Measured properties

In the laboratory, AlP (approximate value) shows a static permittivity of 10.2.
According to lab measurements, Ta2O5 (amorphous, film, anodized, at 0.1-50 kHz, 298 K) has a static permittivity of 25.
In the laboratory, BaMg0.167Ta0.333Ti0.5O3 (ceramic, at 4.1 GHz) shows a static permittivity of 76.6.
According to lab measurements, BaTi0.85Zr0.15O3 (ceramic, at 1 MHz, conventionally sintered at 1400 C) has a static permittivity of 2300.
According to lab measurements, BaCu(B2O5) (ceramic, at microwave frequency) has a static permittivity of 7.3.
In the laboratory, AlN (P63mc, film, wurtzite, at 1 kHz, c-axis oriented, sputtered on Pt/Si, along c) shows a static permittivity of 10.4.
In the laboratory, Ba0.4Sr0.6La4Ti4O15 (ceramic, at microwave frequencies) shows a static permittivity of 45.4.
In the laboratory, Ba0.06Bi0.47Na0.47TiO3 (ceramic) shows a static permittivity of 580.
In the laboratory, Ca0.35La0.65Ti0.35Al0.65O3 (ceramic, microwave frequency) shows a static permittivity of 37.
According to lab measurements, Ba3.78Sr0.42Sm9.2Ti18O54 (ceramic, microwave frequency) has a static permittivity of 77.
In the laboratory, PbCl2 shows a static permittivity of 39.06.
In the laboratory, Ba0.777Pb0.090Ca0.133TiO3 (ceramic, tetragonal perovskite, poled, clamped (constant strain), parallel to poling axis) shows a static permittivity of 395.